Laboratory data

When La2O3 (hexagonal) is measured, the density is 6.51 g/cm³.

Researchers measured Cu2FeSnS4 (stannite, given as specific gravity of mineral) and found that its density is 4.43 g/cm³.

Researchers measured B2O3 (298 K) and found that its density is 2.55 g/cm³.

Researchers measured P (black phosphorus) and found that its density is 2.69 g/cm³.

Researchers measured SiO2 (fibrous silica-W, 298 K) and found that its density is 1.97 g/cm³.

Researchers measured BaCa12(SiO4)4(PO4)2F2O (ariegilatite, X-ray density, from structure and mean measured composition) and found that its density is 3.329 g/cm³.

Researchers measured Ca2GeO4 (α) and found that its density is 3.62 g/cm³.

Researchers measured TiAl3 and found that its density is 3.4 g/cm³.

Researchers measured CaSO4 (anhydrite) and found that its density is 2.98 g/cm³.

Researchers measured Ti (metal wire or fibre) and found that its density is 4.5 g/cm³.

Researchers measured As2Te3 (monoclinic) and found that its density is 6.25 g/cm³.

Researchers measured VC0.87 (Fm-3m, B1) and found that its density is 5.65 g/cm³.

Researchers measured Sn (α (gray), 293 K) and found that its density is 5.75 g/cm³.

Researchers measured Mg1.84Fe0.16SiO4 (Pnma, forsterite, X-ray density, 293 K) and found that its density is 3.331 g/cm³.

Researchers measured KAlSi2O6 (leucite, 293 K) and found that its density is 2.48 g/cm³.

Researchers measured Be (polycrystal, grade O-30H, contains minor BeO) and found that its density is 1.85 g/cm³.